composition & method & electron mobility [cm²/(V s)] \\
\hline
Bi2Te3 & experiment & 600 \\
In2O3 (film, 2.4e+17 carriers per cm³, body-centred cubic, Zn-doped, 6 at.% Zn/In in solution, Hall) & experiment & 6.12 \\
In2O3 (film, maximum, grown by PA-MBE, Hall, 298 K) & experiment & 226 \\
HgI2 (literature best value) & experiment & 100 \\
InP (1.8e+16 carriers per cm³, undoped n-type, compounded in SiO2 crucible, Hall, 300 K) & experiment & 4000 \\
ZnO (undoped, resistivity 10-100 ohm cm) & experiment & 220 \\
SiC (P63mc, 4H, donor doping 1e16 cm-3, along c) & experiment & 800 \\
Cd2SnO4 (film, 5e+20 carriers per cm³, sputtered, Hall) & experiment & 40 \\
GaN (film, 4 um MBE epilayer on sapphire, 210 nm buffer annealed 5 min, Hall) & experiment & 229 \\
AlP (77 K) & experiment & 30 \\
CdS (film, 9.4e+16 carriers per cm³, cubic, n-type, polycrystalline 150 nm film, unannealed, Hall, 298 K) & experiment & 65.39 \\
Ga2O3 (C2/m, film, 4.8e+17 carriers per cm³, β, Si-doped, LPCVD on 6° off-axis c-sapphire, Hall, 298 K) & experiment & 106.6 \\
GaAs (film, n-type MBE, as grown, Nd 1.23e15 and Na 5.41e14 cm-3, Hall, 77 K) & experiment & 63500 \\
GaAs (1.8e+12 carriers per cm³, undoped semi-insulating, Czochralski, Hall, 300 K) & experiment & 4200 \\
GaN (film, 1.4e+18 carriers per cm³, undoped, MBE-grown under atomic hydrogen, Hall) & experiment & 232 \\
GaAs (film, 5e+14 carriers per cm³, n-type epilayer, MOVPE, 77 K) & experiment & 125000 \\
Ga2O3 (C2/m, film, β, Si-doped, LPCVD on 3.5° off-axis c-sapphire, Hall, 298 K) & experiment & 64.45 \\
SiC (P63mc, 1e+16 carriers per cm³, 4H, n-type, carriers is donor density, along c, 300 K) & experiment & 800 \\
GaAs (F-43m, zincblende, intrinsic material, 300 K) & experiment & 8500 \\
CuInSe2 (I-42d, chalcopyrite) & experiment & 320 \\
Au (drift) & experiment & 30 \\
C (Fd-3m, diamond, 298 K) & experiment & 2100 \\
InSb (lightly doped, 300 K) & experiment & 80000 \\
In0.7Ga0.3Sb (300 K) & experiment & 35000 \\